Experiments find that GaSb (from absorption edge, infrared absorption, 100 to 290 K) has a temperature slope of the gap of -0.29 meV/K.